Measured properties

Experiments find that U (depleted uranium) has a density of 18.95 g/cm³.
Experiments find that Li2S (described as amorphous) has a density of 1.68 g/cm³.
Experiment gives Na4(Al4Si8)O24(H2O)11 (gmelinite) a density of 2.1 g/cm³.
Experiments find that ZnS (P63mc, wurtzite) has a density of 4.088 g/cm³.
Experiment gives Fe0.51Ni0.49 (polycrystal) a density of 8.25 g/cm³.
Experiment gives Al2SiO5 (Pnma, sillimanite, relative density) a density of 3.2 g/cm³.
Experiment gives Zn (approximate value) a density of 7.14 g/cm³.
Experiment gives CdO (given as specific gravity) a density of 8.15 g/cm³.
Experiments find that CsB3O5 has a density of 3.357 g/cm³.
Experiment gives CoI2 (hexagonal) a density of 5.68 g/cm³.
Experiment gives Sn (grey tin) a density of 5.77 g/cm³.
Experiments find that CaWO4 (I41/a, scheelite, from specific gravity) has a density of 6.12 g/cm³.
Experiment gives LiAlSi2O6 (spodumene, from specific gravity) a density of 3.18 g/cm³.
Experiment gives Cr3B2 a density of 6.13 g/cm³.
Experiments find that Mn0.05Ti0.95O (Fm-3m, NaCl type, X-ray, vacancies not counted) has a density of 5.89 g/cm³.
Experiments find that B7.5C (ceramic, hot-pressed, 100% of theoretical density) has a density of 2.48 g/cm³.
Experiment gives FeCr2O4 (chenmingite (CaFe2O4 type)) a density of 5.6 g/cm³.
Experiment gives Cs2LiLaCl6 (Ce-doped) a density of 3.3 g/cm³.
Experiment gives Ca3P2 (R3m, trigonal) a density of 2.51 g/cm³.
Experiment gives HgSe (tiemannite) a density of 8.2 g/cm³.
Experiments find that Cu2SiS3 (tetragonal, low-temperature allotrope, 300 K) has a density of 3.63 g/cm³.
Experiments find that PbS (synthetic, 295.55 K) has a density of 7.57 g/cm³.
Experiment gives CeSi a density of 5.67 g/cm³.
Experiment gives KN3 (body-centred tetragonal) a density of 2.04 g/cm³.
Experiments find that MnSO4(H2O)2 (specific gravity, 288 K) has a density of 2.526 g/cm³.
Experiments find that Kr (solid) has a density of 3.09 g/cm³.
Experiment gives Mg3Si4O10(OH)2 (talc, average for natural mineral samples) a density of 2.71 g/cm³.
Experiment gives Sb (polycrystal, vacuum-distilled, 293 K) a density of 6.62 g/cm³.
Experiments find that As2S3 (monoclinic, 298 K) has a density of 3.46 g/cm³.
Experiment gives PuF4 (monoclinic, 298 K) a density of 7.1 g/cm³.
Experiment gives Al6Si2O13 (mullite, theoretical density) a density of 3.2 g/cm³.
Experiments find that Na2SO4 (thenardite, mineral specific gravity) has a density of 2.68 g/cm³.